By experiment, one obtains for K2NbF7 (powder, 2p3/2, relative to vacuum, charging-corrected with C 1s = 290.0 eV, for K) a core-level binding energy of 298.5 eV.